Values from experiment

Researchers measured C (Fd-3m, diamond, liquid metal, with Sn, 1173 K) and found that its work of adhesion is 0.195 J/m².

Researchers measured TiC (ceramic, liquid Cu, after 180 min, literature surface tension, with Cu, 1403 K) and found that its work of adhesion is 0.886 J/m².

Researchers measured CeO1.8 ((111) face, 3.6 nm Ag particles, with Ag, 300 K) and found that its work of adhesion is 2.5 J/m².

When Al2O3 (R-3c, (0001) face, α, solid metal particles, with Au) is measured, the work of adhesion is 0.63 J/m².